Experiments find that Fe0.66Ti0.34 (Fe on 2a site, for Fe, 20.4 K) has a quadrupole splitting of 0.4 mm/s.
Experiments find that Mg0.95Fe0.05SiO3 (perovskite, 12-coordinated Fe2+; quenched from 25 GPa, for Fe, 298 K) has a quadrupole splitting of 1.58 mm/s.
Experiment gives AuHo (for Au, 4.2 K) a quadrupole splitting of 4.87 mm/s.
Experiments find that Al5Fe2 (orthorhombic, for Fe) has a quadrupole splitting of 0.46 mm/s.
Experiment gives (Ca0.98Na0.03)(Mg0.68Al0.16Fe0.10Ti0.04)(Si1.77Al0.23)O6 (C2/c, powder, diopside, Fe3+, average of distribution, for Fe, 295 K) a quadrupole splitting of 0.96 mm/s.
Experiments find that FeTiO3 (ilmenite, Fe2+ doublet, natural ilmenite in titanomagnetite ore, for Fe) has a quadrupole splitting of 0.65 mm/s.
Experiment gives XeF4 (solid, 131Xe, for Xe, 4.2 K) a quadrupole splitting of 6 mm/s.
Experiment gives EuMnO3 (for Eu, 77.9 K) a quadrupole splitting of 5.67 mm/s.
Experiments find that Al0.2Ga0.8N (film, mean, dilute implanted 57Fe probe, high-spin Fe2+ on Ga/Al site near N vacancies, 0.6 T applied, for Fe, 298 K) has a quadrupole splitting of 1.48 mm/s.
Experiment gives Sn10F34 (Sn(IV) site, for Sn) a quadrupole splitting of 0.995 mm/s.
Experiment gives Mg0.676Fe0.521Al1.773Ti0.018O4 (Fd-3m, spinel, Fe2+, from a fitted continuous distribution of splittings, for Fe, 220 K) a quadrupole splitting of 1.94 mm/s.
Experiments find that Fe3.15Ni17.85Sn2B6 (polycrystal, τ, site III, for Fe, 300 K) has a quadrupole splitting of 0.92 mm/s.
Experiments find that TbCo3FeB (2c site, for Fe, 85 K) has a quadrupole splitting of 1.072 mm/s.
Experiments find that Fe2SiO4 (Fd-3m, γ, spinel, octahedral Fe2+; quenched from 8 GPa, for Fe, 298 K) has a quadrupole splitting of 2.62 mm/s.
Experiments find that BiFeO3 (paramagnetic state, for Fe, 800 K) has a quadrupole splitting of 0.38 mm/s.
Experiment gives BiFeO3 (paramagnetic state, for Fe, 700 K) a quadrupole splitting of 0.42 mm/s.
Experiment gives FeCO3 (siderite, for Fe, 80 K) a quadrupole splitting of 2.04 mm/s.
Experiment gives Fe2Si2O6 (Pbca, orthoferrosilite, M2 site, for Fe, 77 K) a quadrupole splitting of 2.02 mm/s.
Experiments find that Sm3Fe24.0Cr5.0 (Fe site group 2 of 5, for Fe, 4.2 K) has a quadrupole splitting of 0.07 mm/s.
Experiments find that FeAl2O4 (hercynite, spinel, tetrahedral Fe2+ site, for Fe) has a quadrupole splitting of 1.57 mm/s.
Experiments find that NaMg1.6Fe1.4Al6(BO3)3Si6O18(OH)4 (R3m, tourmaline (dravite-schorl), intervalence charge transfer doublet, 31.5% area, for Fe, 298 K) has a quadrupole splitting of 1.72 mm/s.
Experiments find that FeCl2(H2O)4 (for Fe, 77 K) has a quadrupole splitting of 3.1 mm/s.
Experiment gives SnCl2 (for Sn, 77 K) a quadrupole splitting of 0.6 mm/s.
Experiments find that Ba2FeS3 (for Fe, 78 K) has a quadrupole splitting of 2.64 mm/s.